{"formula": "K2SO4 (at 486 nm, greatest principal value)", "source": "measured", "refractive index": 1.5029}
{"formula": "NaCl (halite, visible, relative to air)", "source": "measured", "refractive index": 1.54}
{"formula": "NaAlSi3O8 (at 589 nm, high-temperature albite, greatest principal value)", "source": "measured", "refractive index": 1.534}
{"formula": "As38.7Se61.3 (amorphous, at 5000 nm)", "source": "measured", "refractive index": 2.79}
{"formula": "CaMoO4 (I41/a, at 570 nm, powellite, artificial, in the basal plane)", "source": "measured", "refractive index": 1.974}
{"formula": "NH4HF2 (at 589 nm, orthorhombic, anisotropic crystal)", "source": "measured", "refractive index": 1.39}
{"formula": "SbTaO4 (Pna21, at 589 nm, stibiotantalite, natural mineral, greatest principal value)", "source": "measured", "refractive index": 2.457}
{"formula": "FeOOH (at 589 nm, greatest principal value)", "source": "measured", "refractive index": 2.515}